Laboratory data

NaCl (infrared, 1-5 um) by measurement -> refractive index 1.54
Mg2(UO2)(CO3)3(H2O)18 (at 589 nm, bayleyite, least principal value) by measurement -> refractive index 1.453
Al2(PO4)(VO4)(H2O)6 (at 589 nm, metaschoderite, least principal value) by measurement -> refractive index 1.598
Ca5(PO4)3F (at 589 nm, fluorapatite, along c) by measurement -> refractive index 1.629
Ge (at 1240 nm) by measurement -> refractive index 4.325
GeS2 (amorphous, film, at 1550 nm, after light exposure) by measurement -> refractive index 2.03
Ge (Fd-3m, at 206.6 nm, diamond) by measurement -> refractive index 1.023
NaAlSi3O8 (P-1, at 589 nm, albite, natural, Ab 98.0 mol%, greatest principal value) by measurement -> refractive index 1.539
LiF (at 8000 nm) by measurement -> refractive index 1.21
Mg3B7O13Cl (boracite, yellow light, middle principal value) by measurement -> refractive index 1.667
LiAlSi2O6 (at 589 nm, spodumene, greatest principal value) by measurement -> refractive index 1.676
CaCO3 (average value, 293 K) by measurement -> refractive index 1.59
Si (approximate, infrared) by measurement -> refractive index 3.5
TiO2 (at 589 nm, anatase, along c) by measurement -> refractive index 2.493
CaSiO3 (at 589 nm, wollastonite, middle principal value) by measurement -> refractive index 1.633
BaF2(HF)3 (at 589 nm, middle principal value) by measurement -> refractive index 1.411